Reported measurements

[lab-measured] BeO (in the basal plane, 301 to 747 K): linear thermal expansion coefficient = 7.8 10⁻⁶/K
[lab-measured] Ti (1073 K): linear thermal expansion coefficient = 9.9 10⁻⁶/K
[lab-measured] Ca (Fm-3m, α, fcc, 75 K): linear thermal expansion coefficient = 14.16 10⁻⁶/K
[lab-measured] Si3N4 (β, mean value): linear thermal expansion coefficient = 3.6 10⁻⁶/K
[lab-measured] Rh (600 K): linear thermal expansion coefficient = 9.8 10⁻⁶/K
[lab-measured] ThO2: linear thermal expansion coefficient = 9.3 10⁻⁶/K
[lab-measured] CaMgSi2O6 (diopside, along c, 297 to 1273 K): linear thermal expansion coefficient = 6.5 10⁻⁶/K
[lab-measured] LiAlSi2O6 (β-spodumene, 298 K): linear thermal expansion coefficient = 0.75 10⁻⁶/K
[lab-measured] Be3Al2Si6O18 (beryl): linear thermal expansion coefficient = 2 10⁻⁶/K
[lab-measured] ZrC (293 to 1773 K): linear thermal expansion coefficient = 7.98 10⁻⁶/K
[lab-measured] MgAl2O4 (spinel): linear thermal expansion coefficient = 7 10⁻⁶/K
[lab-measured] Be (polycrystal, commercially pure grade, up to 1.5% BeO): linear thermal expansion coefficient = 11.3 10⁻⁶/K
[lab-measured] Fe (10 K): linear thermal expansion coefficient = 0.04 10⁻⁶/K
[lab-measured] ZrSiO4 (I41/amd, zircon, 473 to 1273 K): linear thermal expansion coefficient = 5 10⁻⁶/K
[lab-measured] SiC (ceramic, alpha, sintered, 298 to 473 K): linear thermal expansion coefficient = 2.97 10⁻⁶/K
[lab-measured] Al2O3 (R-3c, ceramic, α (corundum), 99.9% alumina, grain size 1-6 um, 298 to 1473 K): linear thermal expansion coefficient = 8.3 10⁻⁶/K